Measured properties

Hg0.806Cd0.194Te (F-43m, zincblende, 77 K) | lab-measured | electron mobility 450000 cm²/(V s)
Mg2Ge | lab-measured | electron mobility 500 cm²/(V s)
In2Te3 (F-43m, α, cubic) | lab-measured | electron mobility 10 cm²/(V s)
Al0.7Ga0.3N (film, 2.4e+18 carriers per cm³, n-type, Si-doped, pseudomorphic on AlN, Hall) | lab-measured | electron mobility 62 cm²/(V s)
Ru2Si3 (n-type, 300 K) | lab-measured | electron mobility 10 cm²/(V s)
Al0.85Ga0.15As (film, 8.3e+16 carriers per cm³, n-type, Sn-doped, LPE, Hall) | lab-measured | electron mobility 112 cm²/(V s)
Cu (from Hall coefficient and resistivity, Hall, 300 K) | lab-measured | electron mobility 31.9 cm²/(V s)
Se (hexagonal, 300 K) | lab-measured | electron mobility 0.5 cm²/(V s)
ZnO (film, 9.2e+20 carriers per cm³, Al-doped, sputtered at 250 C, annealed 400 C, Hall) | lab-measured | electron mobility 1.904 cm²/(V s)
In0.53Ga0.47As (low doping, low field, 298 K) | lab-measured | electron mobility 11000 cm²/(V s)
GaP (1e+15 carriers per cm³, n-type, not intentionally doped, best samples, nitrogen present, Hall, 300 K) | lab-measured | electron mobility 200 cm²/(V s)
GaAs (dopant concentration 1e15 cm-3, drift, 300 K) | lab-measured | electron mobility 8000 cm²/(V s)
Si (1e+16 carriers per cm³, n-type, bulk silicon, Hall) | lab-measured | electron mobility 1100 cm²/(V s)
Si (doping below 1e15 per cm3, 298 K) | lab-measured | electron mobility 1400 cm²/(V s)
CdS (film, 2.8e+19 carriers per cm³, Cl-doped, H2-annealed 400 C 10 min, Hall, 298 K) | lab-measured | electron mobility 4.5 cm²/(V s)
CdSnAs2 (I-42d, 5.5e+17 carriers per cm³, chalcopyrite, n-type, 298 K) | lab-measured | electron mobility 12000 cm²/(V s)
SiC (F-43m, film, 8.2e+17 carriers per cm³, 3C, N-doped, Hall) | lab-measured | electron mobility 186 cm²/(V s)
Ga2O3 (C2/m, β, undoped, floating-zone grown) | lab-measured | electron mobility 87.5 cm²/(V s)
CuInSe2 (chalcopyrite, highest reported value, Hall) | lab-measured | electron mobility 900 cm²/(V s)
Ga2O3 (R-3c, film, α (corundum), Sn-doped, 1e18-1e19 cm-3, Mist-CVD film) | lab-measured | electron mobility 24 cm²/(V s)
GaN (P63mc, wurtzite) | lab-measured | electron mobility 1200 cm²/(V s)
AgBr (photoelectrons, microscopic mobility, 298 K) | lab-measured | electron mobility 60 cm²/(V s)
MoS2 (film, undoped, n-type, CVT-grown, Hall, 298 K) | lab-measured | electron mobility 79 cm²/(V s)
Ge (impurity concentration 1e16 cm-3, 300 K) | lab-measured | electron mobility 3300 cm²/(V s)
GaN (P63mc, wurtzite, low doping, 298 K) | lab-measured | electron mobility 1500 cm²/(V s)
GaN (P63mc, wurtzite, bulk) | lab-measured | electron mobility 1200 cm²/(V s)
Al0.32Ga0.68As | lab-measured | electron mobility 3000 cm²/(V s)
AgBr (photoexcited carriers, impurity-limited, sample dependent, Hall, 4.2 K) | lab-measured | electron mobility 140000 cm²/(V s)
AgInS2 (n-type) | lab-measured | electron mobility 150 cm²/(V s)
ZnO (film, 1.8e+20 carriers per cm³, In-doped, 4 at%, on i-ZnO layer) | lab-measured | electron mobility 9.7 cm²/(V s)
Ga2O3 (C2/m, film, 3.2e+15 carriers per cm³, β, Si-doped homoepitaxial (001) layer, Hall, 298 K) | lab-measured | electron mobility 149 cm²/(V s)
InSb (3.2e+13 carriers per cm³, n-type, compensated, 77 K) | lab-measured | electron mobility 380000 cm²/(V s)